As measured, SrCO3 (strontianite, aragonite type) is found to have a unit cell of a = 6.029 Å, b = 8.414 Å, c = 5.107 Å.

As measured, ScAlZnO4 (R-3m, (1,1)-type) is found to have a unit cell of a = 3.242 Å, c = 25.54 Å.

As measured, Mn2TiP12 is found to have a unit cell of a = 16.058 Å, b = 5.794 Å, c = 10.636 Å.

As measured, (Sr0.5La1.5)(Mg0.5Co0.5)O4 (I4/mmm, K2NiF4 type) is found to have a unit cell of a = 3.82 Å, c = 12.58 Å.

LiFePO4 (olivine, axes in Pmnb setting, not standard Pnma) was studied experimentally, and its unit cell equals a = 6.008 Å, b = 10.334 Å, c = 4.694 Å.

As measured, Fe0.918O (Fm-3m, rock-salt) is found to have a unit cell of a = 4.285 Å.

As measured, P4S10 (powder, triclinic, cell setting with alpha 100.0, beta 93.8, gamma 108.5 deg) is found to have a unit cell of a = 9.07 Å, b = 9.07 Å, c = 9.16 Å.

TaC0.50 (β (hexagonal Ta2C)) was studied experimentally, and its unit cell equals a = 3.104 Å, c = 4.941 Å.

As measured, CuI (F-43m, γ, zinc blende, 298 K) is found to have a unit cell of a = 6.058 Å.

As measured, FeTi (Pm-3m, CsCl type) is found to have a unit cell of a = 2.976 Å.

As measured, Eu1.9Ce0.1Cu0.99Ni0.01O4 (I4/mmm, polycrystal, T', annealed in Ar, oxygen content nominal) is found to have a unit cell of a = 3.904 Å.

Ba6MgMn4O15 (R32) was studied experimentally, and its unit cell equals a = 10.042 Å, c = 12.954 Å.

GdCuTl (P63/mmc, CaIn2 type) was studied experimentally, and its unit cell equals a = 4.608 Å, c = 7.234 Å.

As measured, Ba(Ho0.5Ta0.5)O3 (Fm-3m, (NH4)3FeF6 type ordered perovskite) is found to have a unit cell of a = 8.442 Å.

As measured, BaFe12O19 (film, M-type hexaferrite, 298 K) is found to have a unit cell of c = 23.17 Å.

GaFeO3 (powder, orthorhombic) was studied experimentally, and its unit cell equals a = 8.736 Å, b = 9.387 Å, c = 5.074 Å.

Cu5FeS4 (high bornite, cubic) was studied experimentally, and its unit cell equals a = 5.5 Å.

ZrSi2 (orthorhombic) was studied experimentally, and its unit cell equals c = 3.66 Å.

As measured, URh2Ge2 is found to have a unit cell of a = 4.154 Å, c = 9.762 Å.

GaAsO4 (P3121, α-quartz structure, 173 K) was studied experimentally, and its unit cell equals a = 4.986 Å, c = 11.375 Å.

HfSi2 (orthorhombic) was studied experimentally, and its unit cell equals a = 3.677 Å, b = 14.589 Å, c = 3.647 Å.

As measured, SiO2 (P41212, α-cristobalite, 298 K) is found to have a unit cell of a = 4.97 Å, c = 6.93 Å.

NpSb (Fm-3m, NaCl type) was studied experimentally, and its unit cell equals a = 6.248 Å.

Cs3C60 (bcc-A15, 298 K) was studied experimentally, and its unit cell equals a = 11.783 Å.

As measured, Sm1.32Pb1.68Ge1.67Se7 (hexagonal) is found to have a unit cell of c = 6.622 Å.

AgBiSe2 (P-3m1, bohdanowiczite, natural mineral, minor S for Se) was studied experimentally, and its unit cell equals a = 8.412 Å, c = 19.63 Å.

HoB12 (cubic) was studied experimentally, and its unit cell equals a = 7.492 Å.

ReAl12 (Im-3, WAl12 type) was studied experimentally, and its unit cell equals a = 7.527 Å.

As measured, Rb2ZrF6 (K2GeF6 type) is found to have a unit cell of a = 6.16 Å, c = 4.82 Å.

Mg2SiO4 (Fd-3m, ringwoodite (spinel), synthetic) was studied experimentally, and its unit cell equals a = 8.075 Å.

Ba5Si8O21 (monoclinic) was studied experimentally, and its unit cell equals c = 13.894 Å.

As measured, FeAl2(PO4)2(OH)3(H2O)7 (sigloite) is found to have a unit cell of a = 5.19 Å.